Laboratory data

- InP: linear thermal expansion coefficient (measured) 4.59 10⁻⁶/K